In the laboratory, ZrZn1.9 (approximate) shows a Curie temperature of 26.7 K.